- ZnS (at 3390 nm, β, r41, clamped): Pockels coefficient (experimental) -1.4 pm/V
- Ba2NaNb5O15 (at 633 nm, orthorhombic, r33, unclamped, 298 K): Pockels coefficient (experimental) 48 pm/V
- LiNbO3 (at 633 nm, r22, clamped, single domain): Pockels coefficient (experimental) 4 pm/V
- ZnS (P63mc, at 633 nm, wurtzite, r33, clamped): Pockels coefficient (experimental) 1.8 pm/V
- LiTaO3 (R3c, at 633 nm, lithium niobate type, r51, clamped): Pockels coefficient (experimental) 20 pm/V
- Sr0.75Ba0.25Nb2O6 (r13, unclamped): Pockels coefficient (experimental) 67 pm/V
- CdS (at 10600 nm, hexagonal, r13): Pockels coefficient (experimental) 2.45 pm/V
- LiIO3 (r33): Pockels coefficient (experimental) 6.4 pm/V
- LiNbO3 (at 633 nm, r13 (printed as r113), 298 K): Pockels coefficient (experimental) 11 pm/V
- KNbO3 (at 633 nm, orthorhombic, r51, at 1 kHz, 298 K): Pockels coefficient (experimental) 105 pm/V
- Ba0.25Sr0.75Nb2O6 (effective r_c = r33 - (no/ne)^3 r13): Pockels coefficient (experimental) 1400 pm/V
- NH4H2PO4 (r63): Pockels coefficient (experimental) -8.3 pm/V